Laboratory data

Si (--/- transition, for divacancy) by measurement -> defect level below the conduction band 230 meV
Si (double donor, deepest known level, for oxygen thermal double donor) by measurement -> defect level below the conduction band 156 meV
Si (A centre, for oxygen-vacancy pair) by measurement -> defect level below the conduction band 169 meV
GaN (donor, approximate thermal activation energy, temperature-independent prefactor assumed, for Si) by measurement -> defect level below the conduction band 27 meV
GaAs (donor, V site, for Se) by measurement -> defect level below the conduction band 5.816 meV
GaAs (donor, V site, for Te) by measurement -> defect level below the conduction band 5.786 meV
Si (double donor, singly ionized state (+/2+), ground state, for oxygen thermal donor TDD7) by measurement -> defect level below the conduction band 123.6 meV
Ge (for Sb) by measurement -> defect level below the conduction band 10.19 meV